Reported measurements

compound, source, unit cell
"Hg0.8Cd0.2Te (F-43m, zincblende, 300 K)", measured, a = 6.465 Å
"BiSCl (orthorhombic, paraelectric, Pnam setting)", measured, "a = 7.751 Å, b = 9.992 Å, c = 3.995 Å"
"Mg1.0933Fe1.86Nb0.0467O4 (Fd-3m, ceramic, spinel, slowly cooled from 1200 C)", measured, a = 8.376 Å
"Zn2Mg (P63/mmc, MgZn2 type (C14))", measured, "a = 5.21 Å, c = 8.54 Å"